Values from experiment

compound & method & density [g/cm³] \\
\hline
K2Th(MoO4)3 (C2/c, monoclinically distorted scheelite, experimental) & experiment & 4.75 \\